According to lab measurements, Si (shallower hole emission level, next-nearest-neighbour pair, for Fe-Al pair (interstitial Fe, substitutional Al)) has a defect level above the valence band of 0.13 eV.

In the laboratory, CdTe (acceptor, singly charged V_Cd-, for Cd vacancy) shows a defect level above the valence band of 0.06 eV.

In the laboratory, GaAs (F-43m, zincblende, acceptor, for Cr) shows a defect level above the valence band of 0.81 eV.

In the laboratory, Si (donor, for Cr-Au pair) shows a defect level above the valence band of 0.35 eV.

According to lab measurements, NiO (film, acceptor, first ionization level, magnetron sputtered, for Ni vacancy) has a defect level above the valence band of 0.35 eV.

In the laboratory, GaAs (acceptor, second of five levels, for Cu) shows a defect level above the valence band of 0.14 eV.

In the laboratory, GaP (acceptor, one of two levels, for Ni) shows a defect level above the valence band of 0.51 eV.

In the laboratory, ZnO (acceptor, deeper of two states, for Li) shows a defect level above the valence band of 0.85 eV.

In the laboratory, SiC (acceptor, thermal activation energy at low concentration, for Al) shows a defect level above the valence band of 0.27 eV.

In the laboratory, Si (acceptor, X centre (acceptor-carbon complex), for Al-C complex) shows a defect level above the valence band of 0.056 eV.

According to lab measurements, SiC (P63mc, 4H, acceptor, shallow level, for B) has a defect level above the valence band of 0.35 eV.

According to lab measurements, ZnO (acceptor, activation energy, for As) has a defect level above the valence band of 0.12 eV.

In the laboratory, GaAs (acceptor, Ga site, for Zn) shows a defect level above the valence band of 0.029 eV.

According to lab measurements, SiC (P63mc, 4H, acceptor, for Al) has a defect level above the valence band of 0.23 eV.

In the laboratory, Si (single acceptor, p-type, for Co-B pair) shows a defect level above the valence band of 0.46 eV.

In the laboratory, GaAs (acceptor, ground level, for Cu) shows a defect level above the valence band of 0.15 eV.